Measured properties

Experiments find that Ag7BF4O8 (cubic) has a superconducting temperature of 0.15 K.